In the laboratory, ZnS (bulk, approximate value) shows a band gap of 3.68 eV. According to lab measurements, (Cs5KCl)2Cs5(Ga15Ge9Se48) has a band gap of 2.76 eV. According to lab measurements, ZnSiP2 (I-42d, pseudodirect or indirect, weak, E perpendicular to c, possibly defect-related, absorption, 77 K) has a band gap of 2.13 eV. In the laboratory, Nb2O5 (film) shows a band gap of 3.3 eV. In the laboratory, Ca5In2Sb6 (orthorhombic) shows a band gap of 0.64 eV. In the laboratory, PbS (0 K) shows a band gap of 0.3 eV. In the laboratory, PbSe (direct, at L, optical absorption, 298 K) shows a band gap of 0.26 eV. According to lab measurements, GaAs (direct, at low temperatures) has a band gap of 1.52 eV.